Reported measurements

| compound | electron mobility [cm²/(V s)], experimental |
|---|---|
| GaAs (film, 7.1e+14 carriers per cm³, n-type, vapor phase epitaxial, Hall, 300 K) | 7290 |
| HgTe (F-43m, sphalerite) | 22000 |
| SiC (P63mc, 1e+16 carriers per cm³, 6H, n-type, 298 K) | 462 |
| AlAs (3e+17 carriers per cm³, n-type, VPE, highest value) | 280 |
| Si (approximate, 300 K) | 1450 |
| InAs (ZnS type) | 33000 |
| GaAs (7.5e+16 carriers per cm³, n-type, Bridgman-grown, mainly silicon contaminated, 78 K) | 5300 |
| Si (saturation region, phonon-limited, 300 K) | 1500 |
| C (Fd-3m, diamond, high-quality diamond, drift, 298 K) | 2400 |
| ZnO (n-type, vapor-grown, annealed at 1100 C in O2 for 1 h, carriers 7e15-2e16 cm-3) | 182 |
| GaAs (film, 9.7e+13 carriers per cm³, n-type vapour phase epitaxial, carriers given as N_D-N_A, Hall, 78 K) | 101000 |
| Si (doped, resistivity 0.09 ohm cm) | 700 |
| AgBr (300 K) | 80 |
| ZnO (film, 1.1e+21 carriers per cm³, Al-doped (2 wt% Al2O3 target), RF sputtered on (11-20) sapphire, 22.3 nm/min) | 27 |
| SiC (F-43m, film, 3e+17 carriers per cm³, 3C, n-type, undoped, on Si, Hall) | 300 |
| SiC (R3m, 1e+17 carriers per cm³, 15R, 300 K) | 400 |
| ZnGa2O4 (Fd-3m, 1.2e+19 carriers per cm³, spinel, n-type, melt-grown, maximum value, Hall, 298 K) | 107 |
| MnO2 (P42/mnm, 4e+19 carriers per cm³, rutile (β, pyrolusite)) | 1 |
| CdS (film, cubic, n-type polycrystalline film, chemical bath deposited at 75 C, Hall) | 6.5 |
| InP (6e+17 carriers per cm³, n-type, Sn-doped, 297 K) | 2360 |
| SrTiO3 (perovskite, approximate, 298 K) | 6 |
| HgTe (film, 9e+16 carriers per cm³, epitaxial, photolytic growth at 240 C, Hall, 77 K) | 55000 |
| LiZnAs (F-43m) | 4.8 |
| Ag2Te (β, undoped, below 149.5 °C, Hall) | 5000 |